Measured properties

[experimental] KMn8O16 (cryptomelane, ideal formula): unit cell = a = 9.96 Å, b = 2.87 Å, c = 9.71 Å
[experimental] BaPt0.85As0.90 (P-6m2, ordered AlB2 type): unit cell = a = 4.33 Å, c = 4.76 Å